Measured properties

| compound | Curie temperature [K], experimental |
|---|---|
| La0.7Ca0.18Sr0.12MnO3 | 300 |